Measured properties

| compound | effective paramagnetic moment [μB], experimental |
|---|---|
| YbNi2B2C (Curie-Weiss fit above 150 K, for Yb, along c) | 4.67 |
| CsCrF4 (P-62m, polycrystal, Curie-Weiss fit above 250 K, for Cr) | 4 |
| CsWF6 (approximate, moment at 298 K, for W, 298 K) | 0.5 |
| Np3As4 (I-43d, Th3P4 type, for Np) | 1.64 |
| GdNiGe (Pnma, TiNiSi type, for Gd) | 7.85 |
| MnS2 (Pa-3, pyrite type, approximate, for Mn) | 6.3 |
| (Nd0.9Sm0.1)0.45Sr0.55MnO3 (average per rare-earth ion (Nd and Sm), large-moment state above metamagnetic transition, Mn canting contribution subtracted, for Nd) | 3.53 |
| Tl3Co(NO2)6 (for Co) | 0.52 |
| TlFeCl3 (fit below about 80 K, for Fe) | 5.9 |
| Ni0.1006Mg0.8994O (powder, rock-salt, high-surface-area powder outgassed at 800 C, temperature-independent term subtracted, for Ni, 77 to 373 K) | 3.25 |
| MnWO4 (for Mn) | 5.83 |
| UAl2 (approximate, above 50 K, for U) | 3 |
| CrCl3(H2O)6 (for Cr) | 4.08 |
| Ce (β, paramagnetic state, for Ce, 298 K) | 2.61 |
| Ho2(SO4)3(H2O)8 (from room-temperature susceptibility, Curie law without Weiss constant, for Ho, 298 K) | 10.4 |
| UGa2 (P6/mmm, AlB2 type, for U) | 3.5 |
| MnTe (for Mn) | 6.07 |
| PrBa2Cu3O7 (polycrystal, approximate; oxygen content 7-delta; value given for the (Y,Pr)Ba2Cu3O7-delta series, for Pr) | 2.7 |
| PrB4 (powder, for Pr) | 3.53 |
| Mn0.33TaS2 (P6322, for Mn) | 4.67 |
| RbMnBr3 (P63/mmc, CsNiCl3 type, temperature-dependent moment, for Mn, 195 K) | 4.13 |
| VCl3 (Curie-Weiss paramagnetic region, for V) | 2.85 |
| Cs2MoOBr5 (for Mo) | 1.73 |
| SmBr2 (for Sm, 300 K) | 3.57 |